formula & method & linear thermal expansion coefficient [10⁻⁶/K] \\
\hline
LiH (Fm-3m, NaCl type, true coefficient, 293 K) & experiment & 36 \\